Laboratory data

Cr23C6 (cubic, atomization energy from thermochemical data at 298 K, 298 K) by measurement -> cohesive energy 5.02 eV per atom
Tm (P63/mmc, hcp) by measurement -> cohesive energy 2.42 eV per atom
NbB2 (hexagonal, atomization energy from thermochemical data at 298 K, 298 K) by measurement -> cohesive energy 7.05 eV per atom
Zr by measurement -> cohesive energy 6.3 eV per atom
ZrH2 by measurement -> cohesive energy 4.19 eV per atom
CoBr2 by measurement -> cohesive energy 3.1 eV per atom
CaCO3 by measurement -> cohesive energy 5.916 eV per atom
Tm (0 K) by measurement -> cohesive energy 2.42 eV per atom
CrBr3 by measurement -> cohesive energy 2.94 eV per atom
Ge (evaporation enthalpy of the crystal) by measurement -> cohesive energy 3.88 eV per atom
Zr (P63/mmc, hcp) by measurement -> cohesive energy 6.25 eV per atom
Th (0 K) by measurement -> cohesive energy 5.926 eV per atom
Ca (fcc, 0 K) by measurement -> cohesive energy 1.84 eV per atom
FeCl2 by measurement -> cohesive energy 3.47 eV per atom
AgInSe2 by measurement -> cohesive energy 3.122 eV per atom
Br2 (solid, heat of atomization at melting point) by measurement -> cohesive energy 1.21 eV per atom
I (0 K) by measurement -> cohesive energy 1.11 eV per atom
Br (orthorhombic) by measurement -> cohesive energy 1.22 eV per atom
UO2 (cubic, atomization enthalpy at 298 K, 298 K) by measurement -> cohesive energy 7.28 eV per atom
O2 (solid) by measurement -> cohesive energy 2.603 eV per atom
BeBr2 by measurement -> cohesive energy 3.13 eV per atom
Ru by measurement -> cohesive energy 6.615 eV per atom
MoB2 (hexagonal, atomization energy from thermochemical data at 298 K, 298 K) by measurement -> cohesive energy 6.55 eV per atom
Pd by measurement -> cohesive energy 3.89 eV per atom
Cs by measurement -> cohesive energy 0.8 eV per atom
Si (standard sublimation enthalpy) by measurement -> cohesive energy 4.66 eV per atom
Ti by measurement -> cohesive energy 4.855 eV per atom
V (heat of sublimation to atoms) by measurement -> cohesive energy 5.3 eV per atom
Th (sublimation enthalpy) by measurement -> cohesive energy 5.97 eV per atom
Bi (heat of sublimation) by measurement -> cohesive energy 2.17 eV per atom
TiTe2 by measurement -> cohesive energy 3.84 eV per atom
La (hexagonal) by measurement -> cohesive energy 4.47 eV per atom